{"formula": "Be (P63/mmc, hcp, occupied band width, Fermi level to Gamma1+)", "source": "experimental", "valence band width [eV]": 11.1}
{"formula": "ZrSe3 (upper p-like valence band only)", "source": "experimental", "valence band width [eV]": 5.8}
{"formula": "InSb (Γ1 valence band bottom to valence band top)", "source": "experimental", "valence band width [eV]": 11.7}
{"formula": "ZrTe3 (upper p-like valence band only)", "source": "experimental", "valence band width [eV]": 5.9}
{"formula": "Cu (s,p band bottom at zone centre below Fermi level, average of several experiments)", "source": "experimental", "valence band width [eV]": 8.6}
{"formula": "SiO2 (total width at half maximum, approximate)", "source": "experimental", "valence band width [eV]": 10.2}
{"formula": "Mg (occupied conduction band width (Fermi energy), approximate)", "source": "experimental", "valence band width [eV]": 6.1}
{"formula": "Na (bcc, occupied conduction band width)", "source": "experimental", "valence band width [eV]": 2.65}
{"formula": "Kr (solid, 4.2 K)", "source": "experimental", "valence band width [eV]": 2.3}
{"formula": "InP (Γ1 valence band minimum below valence band top)", "source": "experimental", "valence band width [eV]": 11}
{"formula": "Xe (Fm-3m, fcc)", "source": "experimental", "valence band width [eV]": 3}
{"formula": "Kr (solid)", "source": "experimental", "valence band width [eV]": 2.3}
{"formula": "GaSb (Γ1 valence band minimum below valence band top)", "source": "experimental", "valence band width [eV]": 11.6}
{"formula": "Al2O3 (full valence band width at half height)", "source": "experimental", "valence band width [eV]": 8.9}
{"formula": "LiF (valence p band)", "source": "experimental", "valence band width [eV]": 4.6}